Values from experiment

By experiment, one obtains for Ce(IO3)4H2O (I1 site, one of several bonds, for I-O) a bond length of 1.8 Å.
By experiment, one obtains for NbTe4 (NbTe4 type, tetragonal, average subcell structure, superstructure neglected, for Nb-Te) a bond length of 2.9 Å.